compound, source, monoclinic angle β [°]
"Fe3O4 (monoclinic (mP56), below Verwey transition at 122 K)", experimental, 90.236
Pr2Si2O7 (G-type (β-Ca2P2O7)), experimental, 90
Mg2Al4Si3O10(OH)8 (sudoite), experimental, 93.67
CoSb2, experimental, 117.66
Fe3(PO4)2(H2O)8 (vivianite), experimental, 102.8
Ni3(PO4)2(H2O)8 (arupite), experimental, 102.41
CsV2O5 (monoclinic), experimental, 90.65
Ti(HPO4)2(H2O) (α), experimental, 110.2
"CaMgSi2O6 (pyroxene, synthetic)", experimental, 105.79
"Li2MnO3 (powder, monoclinic C/2m)", experimental, 109.32
"BaMgP2O7 (form I, alpha-Ca2P2O7 type)", experimental, 91.32
Dy4(SiS4)3 (monoclinic), experimental, 102.86
Ga2O3 (β), experimental, 103.7
KMnBP2O7(OH)2 (monoclinic), experimental, 109.12
Sr2InF7 (monoclinic), experimental, 90.54
Pb2Ge(SeO3)4 (monoclinic), experimental, 96.376